Laboratory data

Task: give the experimental result for InP (p-type).
Answer: band gap 1.4 eV

Q: What band gap has been measured for AgGaS2 (298 K)?
A: 2.6 eV.